Laboratory data

Ba0.96Cu0.04TiO3 (ceramic, nominal composition, 71% dense) by measurement -> ferroelectric Curie temperature 125 °C
LiTaO3 (stoichiometric, Li/(Li+Ta) about 0.5, vapor-transport-equilibrated) by measurement -> ferroelectric Curie temperature 701 °C
Pb6Bi4Mo2O18 by measurement -> ferroelectric Curie temperature 500 °C
PbTiO3 (perovskite) by measurement -> ferroelectric Curie temperature 500 °C
BiFeO3 (perovskite, approximate value) by measurement -> ferroelectric Curie temperature 835 °C
SbNbO4 by measurement -> ferroelectric Curie temperature 403 °C
Bi0.465Na0.465Ba0.07TiO3 (ceramic, 001-textured 89%, BNT-7BT template) by measurement -> ferroelectric Curie temperature 325 °C
Gd2(MoO4)3 (β, metastable phase, improper ferroelectric) by measurement -> ferroelectric Curie temperature 159 °C